Laboratory data

Task: give the experimental result for SiO2 (P6222, high (β) quartz, high-temperature form).
Answer: density 2.5 g/cm³